Task: give the experimental result for Li (polycrystal, for Li, 308 to 451 K).
Answer: diffusion prefactor D0 0.125 cm²/s

Q: What diffusion prefactor D0 has been measured for Al (fcc, for Al)?
A: 0.18 cm²/s.